{"formula": "(NH4)2CuCl4", "source": "experimental", "unit cell": "a = 15.46 Å, b = 7.2 Å, c = 7.2 Å"}
{"formula": "Mg(NH3)6(BF4)2 (Fm-3m, K2PtCl6 type (J1_1))", "source": "experimental", "unit cell": "a = 11.36 Å"}